When PrFeNi4 is measured, the unit cell is a = 5.002 Å, c = 4.016 Å.
Researchers measured Cu2ZnSn(S0.25Se0.75)4 (film) and found that its unit cell is a = 5.622 Å, c = 11.216 Å.
Researchers measured Sn1.11S (film, herzenbergite, orthorhombic, Pbnm setting; film heated at 300 C, Sn/S by EDX) and found that its unit cell is a = 4.324 Å, b = 11.236 Å, c = 3.986 Å.
Researchers measured Cu2FeSn (Fm-3m, L21 (Cu2AlMn type), high-temperature form) and found that its unit cell is a = 5.93 Å.
When Cd(OH)2 (γ, monoclinic) is measured, the unit cell is a = 5.63 Å, b = 10.18 Å.
Researchers measured Pb7S2Br10 and found that its unit cell is a = 12.3 Å, c = 4.33 Å.
When Mg5Ga2 (D8g (Mg5Ga2 type)) is measured, the unit cell is a = 13.708 Å, b = 7.017 Å, c = 6.02 Å.
When SnP2O7 (Pa-3, K6_1) is measured, the unit cell is a = 7.98 Å.